formula, source, melting point [°C]
Bi2Te3 (rhombohedral), lab-measured, 580
HSO3F (given as freezing point), lab-measured, -89
"SiO2 (tridymite, metastable)", lab-measured, 1680
Ba2Ge, lab-measured, 940
TaI5, lab-measured, 496
Ge (diamond type), lab-measured, 937
Ca2Sn, lab-measured, 1122
"AlSb (F-43m, zincblende)", lab-measured, 1065
"ZnSe (F-43m, cubic)", lab-measured, 1525
"NaI (Fm-3m, Tl-doped)", lab-measured, 651
Cs3Yb(SO4)3 (incongruent), lab-measured, 961
Pb3Si2O7, lab-measured, 690
MnTiO3 (reported as congruent), lab-measured, 1420
"TiC (melting or dissociation, not distinguished)", lab-measured, 3147
PbSe (cubic), lab-measured, 1078
TlVO3, lab-measured, 405
"Fe36Cr12Mo10 (chi, bcc)", lab-measured, 1490
Al(NO3)3(H2O)9 (orthorhombic), lab-measured, 73.5
TiO, lab-measured, 1700
Mn3P (incongruent), lab-measured, 1085
"FeBr2 (P-3m1, C6 type)", lab-measured, 689
ThCl4, lab-measured, 760
Lu2O3, lab-measured, 2410